Experimental results

CaB2O4 (298 K) | lab-measured | formation enthalpy -2030 kJ/mol
LiH (cubic) | lab-measured | formation enthalpy -90 kJ/mol
PbSO4 (Pnma, anglesite, 298.15 K) | lab-measured | formation enthalpy -923 kJ/mol
Cs2SO4 (Pnma, orthorhombic H1_6, 298 K) | lab-measured | formation enthalpy -1420 kJ/mol
Hg2Cl2 (298 K) | lab-measured | formation enthalpy -265 kJ/mol
NbGe2 (hexagonal, derived from disproportionation temperature and thermodynamic data, 298 K) | lab-measured | formation enthalpy -87 kJ/mol
CaTiSiO5 (298 K) | lab-measured | formation enthalpy -2600 kJ/mol
PbO (litharge, 298 K) | lab-measured | formation enthalpy -219 kJ/mol
WOBr4 (tetragonal) | lab-measured | formation enthalpy -548 kJ/mol
BaSO4 (298 K) | lab-measured | formation enthalpy -1470 kJ/mol
BeAl2O4 (298 K) | lab-measured | formation enthalpy -2300 kJ/mol
SbF3 | lab-measured | formation enthalpy -916 kJ/mol
ThCl4 (298 K) | lab-measured | formation enthalpy -1190 kJ/mol
OsO4 (C2, monoclinic, 298 K) | lab-measured | formation enthalpy -394 kJ/mol
Cr2O3 | lab-measured | formation enthalpy -1140 kJ/mol
NaAlSi3O8 (albite, 298 K) | lab-measured | formation enthalpy -3920 kJ/mol